- Te (printed as specific gravity): density (experimental) 6.2 g/cm³
- Ce (P63/mmc, dhcp, 298 K): density (experimental) 6.7 g/cm³
- FeO(OH) (lepidocrocite (gamma), from specific gravity): density (experimental) 4.1 g/cm³
- K2Mg(SO4)2(H2O)6 (P21/c, picromerite, calculated from X-ray cell): density (experimental) 2 g/cm³
- Zr (β, high-temperature phase, first solid formed on freezing): density (experimental) 6.5 g/cm³
- Y2(SO4)3(H2O)8 (X-ray density): density (experimental) 2.6 g/cm³
- WI2: density (experimental) 6.8 g/cm³
- Si3N4 (whisker): density (experimental) 3.2 g/cm³
- CdNH4Cl3 (orthorhombic, 298 K): density (experimental) 2.9 g/cm³
- Eu3S4: density (experimental) 6.3 g/cm³
- La0.33TaO3 (perovskite, from unit-cell volume): density (experimental) 7.5 g/cm³
- Mg6H4(BO3)4(SO4)2(H2O)7 (sulfoborite): density (experimental) 2.4 g/cm³
- K2Ti6O13 (whisker): density (experimental) 3.3 g/cm³
- Ni: density (experimental) 8.9 g/cm³
- (NH4)2Fe(SO4)2(H2O)6 (293 K): density (experimental) 1.9 g/cm³
- GdB6 (Pm-3m, cubic, CsCl type): density (experimental) 5.3 g/cm³
- MgSiO3 (majorite): density (experimental) 3.5 g/cm³
- P (black, 293 K): density (experimental) 2.7 g/cm³
- CsSc(SO4)2(H2O)12 (Pa-3, powder, alum, X-ray density, 258 K): density (experimental) 2 g/cm³
- Pu (monoclinic, theoretical (X-ray) density, 298 K): density (experimental) 20 g/cm³
- Ni3S2 (R32, heazlewoodite, calculated from cell): density (experimental) 5.9 g/cm³
- NiS (millerite (β)): density (experimental) 5.3 g/cm³
- KAl2(AlSi3)O10(OH)2 (C2/c, muscovite 2M1, from X-ray cell): density (experimental) 2.8 g/cm³
- CdS (specific gravity relative to water): density (experimental) 4.9 g/cm³